## Dy6NiGe2S14 (hexagonal, X-ray density from lattice parameters)
Measured results
density: 5.7 g/cm³